- Cu2Pb2(SeO4)(SeO3)(OH)4 (schmiederite, monoclinic): unit cell (lab-measured) a = 9.92 Å
- Ca2Al(PO4)2(OH) (bearthite): unit cell (lab-measured) a = 7.23 Å, b = 5.73 Å, c = 8.26 Å
- K2BaFe(NO2)6: unit cell (lab-measured) a = 10.43 Å
- YBa2Cu3O7 (orthorhombic, oxygen-deficient, O7-delta): unit cell (lab-measured) a = 3.81 Å, b = 3.88 Å
- Sn2S3 (ottemanite, synthetic): unit cell (lab-measured) a = 8.79 Å, b = 14.02 Å, c = 3.74 Å
- Sb2Tl7 (cubic): unit cell (lab-measured) a = 11.61 Å
- ScRh1.1Sn3.6 (tetragonal, approximate composition): unit cell (lab-measured) a = 13.56 Å, c = 9.5 Å
- Li3PO4: unit cell (lab-measured) a = 4.92 Å, b = 10.47 Å, c = 6.12 Å
- Fe (α, bcc): unit cell (lab-measured) a = 2.87 Å
- LiNpF5 (I41/a, tetragonal): unit cell (lab-measured) a = 14.8 Å, c = 6.52 Å
- NaN3 (R-3m, NaHF2 type, hexagonal axes): unit cell (lab-measured) a = 3.63 Å, c = 15.2 Å
- Pb2Sr2YCu3O8: unit cell (lab-measured) a = 5.39 Å, b = 5.43 Å, c = 15.73 Å
- SrFeO3 (Pm-3m, powder, cubic perovskite): unit cell (lab-measured) a = 3.87 Å
- PuHg4 (UHg4 type, pseudo bcc, pseudo unit cell): unit cell (lab-measured) a = 3.61 Å
- Ca5(CrO4)3OH (P63/m, apatite): unit cell (lab-measured) a = 9.68 Å, c = 7.01 Å
- Y (Im-3m, β, bcc, phase stable above 1485 C): unit cell (lab-measured) a = 4.11 Å